Reported measurements

C (Fd-3m, film, diamond, microcrystalline film, 2 um grains, 3.4 um thick, 298 K) was studied experimentally, and its thermal conductivity equals 5.5 W/(cm K).
As measured, Fe (70 K) is found to have a thermal conductivity of 2.04 W/(cm K).
Hg (solid, 194 K) was studied experimentally, and its thermal conductivity equals 0.345 W/(cm K).
B12As2 (rhombohedral, 390 K) was studied experimentally, and its thermal conductivity equals 0.92 W/(cm K).
As measured, SiO2 (amorphous, bulk) is found to have a thermal conductivity of 0.01 W/(cm K).
As measured, MgO (1073.2 K) is found to have a thermal conductivity of 0.0817 W/(cm K).
Si (solid at the melting point, 1693 K) was studied experimentally, and its thermal conductivity equals 0.21 W/(cm K).
As measured, Na0.804WO3 (second run, along [100], 361 K) is found to have a thermal conductivity of 0.143 W/(cm K).
Nb (1800 K) was studied experimentally, and its thermal conductivity equals 0.764 W/(cm K).
As measured, Ce (face-centered cubic, 300 K) is found to have a thermal conductivity of 0.114 W/(cm K).
Bi2Te3 (lattice part, doped, 300 K) was studied experimentally, and its thermal conductivity equals 0.016 W/(cm K).
Cu (373 K) was studied experimentally, and its thermal conductivity equals 3.6 W/(cm K).
Y3Al5O12 (garnet, Nd-doped, 200 K) was studied experimentally, and its thermal conductivity equals 0.21 W/(cm K).
As measured, TaSi2 (hexagonal) is found to have a thermal conductivity of 0.38 W/(cm K).
As measured, C (Fd-3m, diamond, CVD grown) is found to have a thermal conductivity of 24 W/(cm K).
BeO (approximate) was studied experimentally, and its thermal conductivity equals 2.5 W/(cm K).
As measured, Ta (purity at least 99.9%, 1800 K) is found to have a thermal conductivity of 0.634 W/(cm K).
As measured, AlN (ceramic, averaged over window operating temperatures) is found to have a thermal conductivity of 1 W/(cm K).
HgTe (100 K) was studied experimentally, and its thermal conductivity equals 0.12 W/(cm K).
As measured, Pt (at least 99.9% pure, 800 K) is found to have a thermal conductivity of 0.729 W/(cm K).
As measured, LiTaO3 (300 K) is found to have a thermal conductivity of 0.05 W/(cm K).
B4C (ceramic, hot-pressed, density 2.5 g/cm3, 1805.38 K) was studied experimentally, and its thermal conductivity equals 0.146 W/(cm K).
As measured, NaF (low-temperature peak value, highly purified crystal) is found to have a thermal conductivity of 240 W/(cm K).
BaTi2O5 (328.3 K) was studied experimentally, and its thermal conductivity equals 0.0302 W/(cm K).
SiC (P63mc, 6H, n-type, N impurity 1e17 per cm3, in the basal plane, 85 K) was studied experimentally, and its thermal conductivity equals 35 W/(cm K).
Al2O3 (1973 K) was studied experimentally, and its thermal conductivity equals 0.06 W/(cm K).
As measured, UN (Fm-3m, rock-salt, at theoretical density, 1273 K) is found to have a thermal conductivity of 0.25 W/(cm K).
As measured, NaCl (87.9 K) is found to have a thermal conductivity of 0.193 W/(cm K).
TiSi (polycrystal, 573 K) was studied experimentally, and its thermal conductivity equals 0.125 W/(cm K).
W (at least 99.9% pure, 800 K) was studied experimentally, and its thermal conductivity equals 1.28 W/(cm K).
As measured, ThC (Fm-3m, NaCl type) is found to have a thermal conductivity of 0.29 W/(cm K).
As measured, C (diamond, 300 K) is found to have a thermal conductivity of 19.5 W/(cm K).